By experiment, one obtains for Pt (face centered cubic, 298 K) a heat capacity of 25.4 J/(mol K).
By experiment, one obtains for Fe2SiO4 (olivine, 298 K) a heat capacity of 133.4 J/(mol K).
By experiment, one obtains for RbI (298 K) a heat capacity of 53.18 J/(mol K).
Measurements on CaAl2Si2O8 (anorthite, 295 K) yield a heat capacity of 198 J/(mol K).
By experiment, one obtains for PtS (powder, 304.4 K) a heat capacity of 43.68 J/(mol K).
By experiment, one obtains for W (solid) a heat capacity of 25.4 J/(mol K).
By experiment, one obtains for FeS (290 to 371 K) a heat capacity of 49.92 J/(mol K).
By experiment, one obtains for HgO (orthorhombic, 298 K) a heat capacity of 44.1 J/(mol K).
Measurements on Sn (I41/amd, white tin, 298 K) yield a heat capacity of 26.36 J/(mol K).
By experiment, one obtains for Cr5Si3 (298 K) a heat capacity of 184.4 J/(mol K).
Measurements on SiO2 yield a heat capacity of 46.08 J/(mol K).
By experiment, one obtains for Li (298 K) a heat capacity of 25.3 J/(mol K).
Measurements on GaAs (300 K) yield a heat capacity of 47.8 J/(mol K).
By experiment, one obtains for C (diamond, 298.15 K) a heat capacity of 6.12 J/(mol K).
By experiment, one obtains for ThC1.94 (298 K) a heat capacity of 56.69 J/(mol K).
By experiment, one obtains for V (mean over range, 273 to 373 K) a heat capacity of 24.57 J/(mol K).